Take the band gap of chromium diantimonide (CrSb2) to be about 0.16 eV. Chromium triiodide has a 1.2 eV band gap.